Reported measurements

LiOH (298 K) by measurement -> formation enthalpy -487.23 kJ/mol
Dy6WO12 (298 K) by measurement -> formation enthalpy -6543 kJ/mol
ZnP2 (298 K) by measurement -> formation enthalpy -101.7 kJ/mol
MnSO4 (298 K) by measurement -> formation enthalpy -1063 kJ/mol
SnI2 (C2/m, 298.15 K) by measurement -> formation enthalpy -143.9 kJ/mol
AsS (P21/c, α, realgar, 298.15 K) by measurement -> formation enthalpy -31.8 kJ/mol
Ta2N (hexagonal, 298 K) by measurement -> formation enthalpy -272.4 kJ/mol
HPO3 (298 K) by measurement -> formation enthalpy -948.5 kJ/mol
FeBr2 (298.15 K) by measurement -> formation enthalpy -248.95 kJ/mol
ZrFe2 by measurement -> formation enthalpy -75 kJ/mol
CaC2 by measurement -> formation enthalpy -59.83 kJ/mol
Na2CO3 (298 K) by measurement -> formation enthalpy -1134 kJ/mol